compound & method & superconducting temperature [K] \\
\hline
YBa2Cu3O7 (film, zero resistance; c-axis oriented film on BaTiO3-buffered Hastelloy; oxygen content 7-x) & experiment & 81.3 \\
YBa1.6La0.4Cu3O7 (oxygen content nominal, slightly above 7) & experiment & 45 \\
HgBa2CuO4.049 & experiment & 70 \\
SN (polythiazyl (SN)x, approximate) & experiment & 0.3 \\
YBa2Cu3O6.7 (powder) & experiment & 67 \\
LaGe2 & experiment & 1.49 \\
Hg (solid, one of two listed values) & experiment & 4.15 \\
Co4La3Sn13 (cP40) & experiment & 2.8 \\
NbSe3 (powder, filamentary superconductivity, compacted powder) & experiment & 0.9 \\
NaMo6S8 (R-3, Chevrel phase, rhombohedral) & experiment & 4.2 \\
Ba0.6K0.4Fe2As2 & experiment & 37 \\
ErMo6S8 (R-3, Mo6PbS8 type) & experiment & 2.2 \\
Nb3Sn (film, coevaporated film on sapphire, sample #2) & experiment & 17.9 \\
PrV2Al20 (high-quality samples) & experiment & 0.05 \\
Tc0.30W0.70 & experiment & 5.75 \\
Sr0.68La0.32Fe2As2 (film, onset, epitaxial film) & experiment & 20.8 \\
Hg (I4/mmm, β (body-centred tetragonal)) & experiment & 3.95 \\
Bi2Sr2CaCu2O8 (optimal Tc, nominal oxygen content) & experiment & 92 \\
YBa2Cu3O6.9 (ceramic, orthorhombic) & experiment & 90 \\
Nb3Sn (zero applied field) & experiment & 18.3 \\
Bi2Sr2Ca2Cu3O10 (Bi-2223, maximum observed in class) & experiment & 110 \\
Th (crystalline element) & experiment & 1.39 \\
Ir2Y & experiment & 1.09 \\
Tl2Ba2Ca2Cu3O10 (I4/mmm, ceramic, 2223, zero resistance, nominal composition) & experiment & 116 \\
Mo6S8Tb (R-3, Mo6PbS8 type) & experiment & 2 \\
Tl2Ba2Ca2Cu3O10 (body-centered tetragonal) & experiment & 125 \\
Pb3Zr5 (P63/mcm, D8_8) & experiment & 4.6 \\
YBa2Cu3O6.9 (film, orthorhombic, onset, plasma-sprayed coating annealed in oxygen) & experiment & 90.4 \\
Nb3Te (Pm-3n, A15) & experiment & 2.5 \\
Bi2Sr2CaCu2O8 (Bi-2212, nominal formula) & experiment & 85 \\
GdBa2Cu3O7 (ceramic, intragrain, oxygenated at 1 bar, oxygen content 7-delta above 6.8) & experiment & 93.8 \\
MoN1.1 (Fm-3m, film, B1 (NaCl type), onset) & experiment & 12.5 \\